Values from experiment

When Nb (Im-3m, bcc) is measured, the elastic constant C11 is 252.7 GPa. When Ge (300 K) is measured, the elastic constant C11 is 128.8 GPa. Researchers measured TiC and found that its elastic constant C11 is 512 GPa. When Ge (298 K) is measured, the elastic constant C11 is 131.5 GPa. When TlBr0.5I0.5 (cubic, 298 K) is measured, the elastic constant C11 is 34.1 GPa. Researchers measured Sn (gray tin) and found that its elastic constant C11 is 69 GPa. Researchers measured SiO2 (coesite, 298 K) and found that its elastic constant C11 is 161 GPa. Researchers measured K (Im-3m, bcc) and found that its elastic constant C11 is 3.69 GPa. When Ni (low reliability, 300 K) is measured, the elastic constant C11 is 250.8 GPa. Researchers measured ZnS (β) and found that its elastic constant C11 is 104.62 GPa. Researchers measured Si3N4 (amorphous, film, isotropic PECVD film, 250 nm thick, density 2.6 g/cm3) and found that its elastic constant C11 is 169 GPa. Researchers measured MgO (Fm-3m, periclase, 973 K) and found that its elastic constant C11 is 244.4 GPa. When NaCl (halite, 800 K) is measured, the elastic constant C11 is 29.72 GPa. When TeO2 (tetragonal) is measured, the elastic constant C11 is 56 GPa. When CoO (cubic, 298 K) is measured, the elastic constant C11 is 260 GPa. Researchers measured CaMgSi2O6 (diopside) and found that its elastic constant C11 is 223 GPa. When Cu is measured, the elastic constant C11 is 170.2 GPa. Researchers measured MgAl2O4 (spinel) and found that its elastic constant C11 is 300.5 GPa. Researchers measured Al2O3 (R-3c, corundum) and found that its elastic constant C11 is 496.5 GPa. When Mo (Im-3m, bcc, 298 K) is measured, the elastic constant C11 is 464.8 GPa. When Al is measured, the elastic constant C11 is 117.9 GPa. Researchers measured InSb (adiabatic, 298 K) and found that its elastic constant C11 is 67 GPa. Researchers measured Tl (hexagonal, adiabatic, 298 K) and found that its elastic constant C11 is 40.8 GPa. When LiF (100 K) is measured, the elastic constant C11 is 121.2 GPa. When Zn (hexagonal, 298 K) is measured, the elastic constant C11 is 159 GPa. Researchers measured AgBr (623 K) and found that its elastic constant C11 is 36.3 GPa. Researchers measured CsBr (Pm-3m, CsCl type, 298 K) and found that its elastic constant C11 is 30.63 GPa. Researchers measured K (Im-3m, bcc) and found that its elastic constant C11 is 4.14 GPa. Researchers measured LiF (Fm-3m, B1, adiabatic, 298 K) and found that its elastic constant C11 is 113.7 GPa. When Ta (Im-3m, bcc, 298 K) is measured, the elastic constant C11 is 260.2 GPa. Researchers measured GaAs and found that its elastic constant C11 is 119.1 GPa. Researchers measured SiO2 (amorphous, fused silica) and found that its elastic constant C11 is 77.6 GPa.